Laboratory data

composition	effective paramagnetic moment (measured) [μB]
ErPd2Si2 (for Er)	9.66
KMn(CN)3 (average per Mn, for Mn)	4.22
Na3MnF6 (for Mn, 298 K)	4.9
TmOs2Si2 (for Tm)	7.34
CeMo6Se8 (Chevrel phase, near room temperature, for Ce, 298 K)	2.52
ErCu2Si2 (for Er)	9.49
EuOs4P12 (Im-3, filled skutterudite, Curie-Weiss fit above 20 K, for Eu)	7.64
PrP (for Pr)	3.77
K2PrO3 (for Pr)	2.4
ErP (Fm-3m, NaCl type, for Er)	9.32
Ce3PtIn11 (P4/mmm, same for both field directions, B = 1 T, for Ce)	2.6
CoS2 (Pa-3, pyrite, Curie-Weiss fit above 400 K, for Co)	1.76
CrH (for Cr)	1.77
Fe0.02Co0.98Sb3 (skutterudite, nominal Fe content, for Fe)	1.52
K2MnO4 (for Mn, 295 K)	1.73
Fe0.48Co0.52Si	1.32
TmNiAl (P-62m, powder, Fe2P type, for Tm)	7.8
U(In0.5As0.5)Ni4 (F-43m, UNi5 type, for U)	2.56
Rb2CrOCl5 (for Cr)	1.92
CdCoF5 (CaCrF5 type, for Co)	3.8
Mn2GeO4 (Pnma, orthorhombic, for Mn)	5.85
Cs2MoCl6 (for Mo, 298 K)	2.24
TmFeSi3 (for Tm)	7.25
HoCo2Si2 (I4/mmm, for Ho)	10.5
Ru(NH3)5Cl3(H2O) (for Ru, 78 K)	1.81
PuC (approximate value, for Pu)	1.7
Eu2Mg17 (P63/mmc, Th2Ni17 type, for Eu)	8
UAl0.8Ni4.2 (F-43m, UNi5 type, for U)	4.21
Sm (α, for Sm, 298 K)	1.74
K2MnF4 (for Mn, 298 K)	6
MnGeO3 (Pbca, orthopyroxene (enstatite type), Curie-Weiss fit above 150 K, for Mn)	5.48
ErAl (Pbcm, for Er)	9.7